Reported measurements

Experiments find that Ni (at 516.6 nm) has a reflectance of 59 %.
Experiment gives Rh (at 2000 nm) a reflectance of 90 %.
Experiments find that Sb (at 625 nm, native mineral, in air, unpolarised, mean over measurements) has a reflectance of 68 %.
Experiments find that FeO(OH) (Cmc21, at 650 nm, lepidocrocite, γ, minimum over polarisation) has a reflectance of 10 %.
Experiment gives NiSb (at 546 nm, breithauptite, in air, polarised, lower principal reflectance R2) a reflectance of 38 %.
Experiment gives Cu5FeS4 (at 589 nm, bornite) a reflectance of 24 %.
Experiment gives Pb22Sb26S61 (at 589 nm, launayite, R2, polished section) a reflectance of 36 %.
Experiment gives NiS2 (vaesite, in air, visible light, rounded) a reflectance of 31 %.
Experiments find that CuAuTe4 (at 640 nm, kostovite, R2, higher-reflectance polarisation) has a reflectance of 61 %.
Experiments find that Si3N4 (amorphous, at 619.9 nm) has a reflectance of 11 %.
Experiments find that CuInSe2 (at 1550 nm, 293 K) has a reflectance of 24 %.
Experiment gives FeO (at 589 nm, wuestite) a reflectance of 19 %.